Values from experiment

K2Mn2(SO4)3 (P213, langbeinite type) | experimental | density 3.057 g/cm³